| formula | Curie temperature [K], measured |
|---|---|
| La0.9Hf0.1MnO3 | 240 |
| Co0.7Ti0.3 (P63/mmc, MgNi2 type) | 38 |
| GdNi5 | 33 |
| Sc3In | 6.1 |
| Tb (ferromagnetic to antiferromagnetic transition) | 219 |
| DyAlNi | 28 |
| La0.67Ba0.33Mn0.99Sb0.01O3 | 326 |
| Nd0.5Sr0.5MnO3 (charge-ordering transition at lower temperature) | 267 |
| Ni50.1Mn28.5Ga21.4 (polycrystal, melt-spun fibre, ordering heat-treated) | 372 |
| GdFe2 (amorphous, approximate, sputtered) | 500 |
| NiFe2O4 (spinel) | 865 |
| PbFe12O19 (P63/mmc, magnetoplumbite) | 725 |
| NiFe2O4 (inverse spinel) | 865 |
| Gd5Si1.72Ge2.28 | 247 |
| Nd1.11Fe4B4 | 15 |
| Mn0.455Zn0.495Fe2.05O4 (Fd-3m, ceramic, spinel) | 383 |
| EuS (film, approximate, ultrathin film about 1 nm thick, reduced below bulk value) | 10 |
| ErRh4B4 (reentrant, onset of ferromagnetic order) | 0.71 |
| Tb0.4Gd0.6Al2 (in 19 kOe field) | 146 |
| BiCu3Cr4O12 (quadruple perovskite, approximate, coincides with charge disproportionation) | 190 |
| CoFe2O4 | 792 |
| Mn4N0.75C0.25 (fcc) | 850 |
| Pr0.5Sr0.5MnO3 (Imma, polycrystal, orthorhombic perovskite, in 500 Oe field) | 256 |
| Ni84.3Co0.5Al15.1 (polycrystal) | 195 |
| GdNi2 (F-43m, polycrystal, C15 Laves superstructure) | 78 |
| Ba2MnReO6 (B-site ordered perovskite) | 105 |
| La0.7Sr0.25Na0.05MnO3 | 363 |
| Ga0.9Mn0.1As (film, 14 nm thick film, about 30% of Mn at random sites) | 110 |
| USnCo (P-62m, Fe2P type) | 80 |
| Rh2MnSn (Fm-3m, L2_1) | 412 |
| Cd0.2Fe1.8SnS4 (Fd-3m, spinel) | 245 |
| Nd2Co7B3 (P6/mmm) | 336 |